Measured properties

By experiment, one obtains for Pt (cubic, 293 K) a density of 21450 kg/m³. By experiment, one obtains for C (amorphous, film, hydrogen-free, ion beam sputtered) a density of 2250 kg/m³. By experiment, one obtains for Te (hexagonal, 298 K) a density of 6237 kg/m³. Measurements on Al (solid at melting point, 933 K) yield a density of 2553 kg/m³. By experiment, one obtains for Ce (α) a density of 8240 kg/m³. By experiment, one obtains for Mg0.44Fe0.56O (magnesiowustite) a density of 4847 kg/m³. By experiment, one obtains for Ba2NaNb5O15 (orthorhombic 2mm) a density of 5300 kg/m³. By experiment, one obtains for MgSiO3 (enstatite) a density of 3190 kg/m³.